Ca2GdSbO6 has a 4.7 eV band gap.

Gd4GaSbS9 is a semiconductor whose band gap is 2.41 eV.